Task: give the experimental result for Si ((100) face, n-type Si, polycrystalline silicide, with PtSi).
Answer: Schottky barrier for electrons 0.86 eV

Q: What Schottky barrier for electrons has been measured for Si (n-type, donor density 2.7e15 cm-3, with W)?
A: 0.66 eV.